Laboratory data

PbTe (lattice part, at high temperature (exact temperature not stated)) | experimental | thermal conductivity 1.34 W/(m K)
C (Fd-3m, diamond, approximate, synthetic type Ib, spontaneous crystallization, limited by structural imperfection, 300 K) | experimental | thermal conductivity 900 W/(m K)
Fe (99.92% pure, 673.15 K) | experimental | thermal conductivity 48.846 W/(m K)
(Sm0.75La0.25)2Zr2O7 (ceramic, pyrochlore, average over temperature) | experimental | thermal conductivity 1.44 W/(m K)
In2O3 (cubic, 298 K) | experimental | thermal conductivity 13.09 W/(m K)
Ni (Fm-3m, fcc) | experimental | thermal conductivity 90.9 W/(m K)
MgTiO3 (ceramic, commercial dielectric ceramic grade) | experimental | thermal conductivity 7.53 W/(m K)
Ag (223 K) | experimental | thermal conductivity 421 W/(m K)
Ni (1273 K) | experimental | thermal conductivity 77.6 W/(m K)
Al2O3 (hexagonal, 250 K) | experimental | thermal conductivity 58 W/(m K)
KI (polycrystal, pressed at 8,000 atm, 83 K) | experimental | thermal conductivity 12.1 W/(m K)
SiO2 (amorphous, 293 K) | experimental | thermal conductivity 1.45 W/(m K)